compound	breakdown field (lab-measured) [MV/cm]
BeO (ceramic, ceramic of density 2.80)	0.15
PbTiO3 (film)	2.3
SiC (6H, at 1 kV operation)	2.5
Ta2O5 (film, reactively sputtered film, 0.18 um thick)	0.7
BeO (ceramic, average RMS at 60 Hz, 99.5% pure)	0.102